In the laboratory, Ti (polycrystal, beta, low-energy term of two-exponential fit, for Cr, 1223 to 1873 K) shows a diffusion prefactor D0 of 0.005 cm²/s.

In the laboratory, Si (effective diffusivity of interstitial, kick-out mechanism, highly dislocated Si, for Zn, 1143 to 1483 K) shows a diffusion prefactor D0 of 0.64 cm²/s.

According to lab measurements, Fe (γ, for Fe) has a diffusion prefactor D0 of 0.18 cm²/s.

In the laboratory, Ti (polycrystal, β, higher-energy term of two, for Ni, 1198 to 1873 K) shows a diffusion prefactor D0 of 2 cm²/s.

In the laboratory, Fe0.8959Si0.1041 (for Si) shows a diffusion prefactor D0 of 1.66 cm²/s.

According to lab measurements, Ca5(PO4)3F (fluorapatite, low-temperature term of two-term fit, for Ca, in the basal plane, 1000 to 1800 K) has a diffusion prefactor D0 of 7.92e-08 cm²/s.

According to lab measurements, Fe (α, chemical diffusion, solid solution range, for Mo, 1063 to 1458 K) has a diffusion prefactor D0 of 10 cm²/s.

In the laboratory, Nb (Im-3m, bcc, dilute H, above 270 K, for H) shows a diffusion prefactor D0 of 0.0005 cm²/s.

In the laboratory, Fe0.865Al0.135 (polycrystal, for Fe) shows a diffusion prefactor D0 of 0.4 cm²/s.

According to lab measurements, CaAl2Si2O8 (anorthite, for O) has a diffusion prefactor D0 of 1.5e-06 cm²/s.

In the laboratory, Ru0.05W0.95 (α, interdiffusion, from highest temperatures, for Ru, 1573 to 2298 K) shows a diffusion prefactor D0 of 0.0055 cm²/s.

According to lab measurements, Fe2O3 (hematite, self-diffusion, for Fe, 1273 to 1490 K) has a diffusion prefactor D0 of 400000 cm²/s.

In the laboratory, Ni (polycrystal, for Pu, 1298 to 1398 K) shows a diffusion prefactor D0 of 0.5 cm²/s.

In the laboratory, Ag (dilute tracer, for Cu) shows a diffusion prefactor D0 of 1.2 cm²/s.

In the laboratory, Ag (protium, absence of trapping, for H) shows a diffusion prefactor D0 of 0.009 cm²/s.

In the laboratory, Co0.49Ni0.51 (polycrystal, paramagnetic region, for Ni, 1173 to 1463 K) shows a diffusion prefactor D0 of 0.21 cm²/s.